{"formula": "CdTe (hydrogenic donor, extrapolated to infinite dilution, for Cl)", "source": "measured", "defect level below the conduction band [eV]": 0.014}
{"formula": "GaN (film, acceptor, optical threshold, approximate, for Mn)", "source": "measured", "defect level below the conduction band [eV]": 1.9}